[experimental] Mo0.9888Ir0.0112 (186 K): Vickers hardness = 334 kgf/mm²
[experimental] TiSi2 (approximate): Vickers hardness = 850 kgf/mm²
[experimental] Ni: Vickers hardness = 96 kgf/mm²
[experimental] Nb (polycrystal, annealed, commercial purity): Vickers hardness = 80 kgf/mm²
[experimental] Fe0.9582Rh0.0418 (77 K): Vickers hardness = 209 kgf/mm²
[experimental] TiN (film): Vickers hardness = 2200 kgf/mm²
[experimental] Ag (air-annealed at 650 C): Vickers hardness = 27 kgf/mm²
[experimental] Ni0.801W0.199 (film, nanocrystalline, as electrodeposited, brittle, 298 K): Vickers hardness = 650 kgf/mm²
[experimental] Pr: Vickers hardness = 20 kgf/mm²
[experimental] Zn: Vickers hardness = 50 kgf/mm²
[experimental] HfC (microhardness, load-dependent, approximate guide value): Vickers hardness = 2800 kgf/mm²
[experimental] Al2O3 (R-3c, (001) face, sapphire): Vickers hardness = 1900 kgf/mm²
[experimental] Pt (polycrystal, 99.9% pure, annealed): Vickers hardness = 40 kgf/mm²
[experimental] Pt0.908Ru0.092 (annealed, composition converted from wt%): Vickers hardness = 130 kgf/mm²
[experimental] Os (P63/mmc, hcp, annealed): Vickers hardness = 400 kgf/mm²
[experimental] MoB2 (P6/mmm, AlB2 type): Vickers hardness = 1380 kgf/mm²
[experimental] W ((111) face, 300 g load, zone melted): Vickers hardness = 393 kgf/mm²
[experimental] SiC (ceramic, 0.3 kg load): Vickers hardness = 2300 kgf/mm²
[experimental] Si3N4 (film, hexagonal): Vickers hardness = 1720 kgf/mm²
[experimental] Mo0.176W0.824 (411 K): Vickers hardness = 237 kgf/mm²
[experimental] Pt0.859Mg0.141 (2 wt% solute, solution-treated and water-quenched): Vickers hardness = 140 kgf/mm²
[experimental] Al0.4FeCrNiCo (polycrystal, fcc, hot isostatically pressed): Vickers hardness = 199.5 kgf/mm²
[experimental] Mg5Th (second-phase crystals in Mg alloy, 523 K): Vickers hardness = 222 kgf/mm²
[experimental] MoS2 ((100) face, hexagonal, natural molybdenite): Vickers hardness = 900 kgf/mm²